Laboratory data

- BN (hexagonal): melting point (experimental) 3000 °C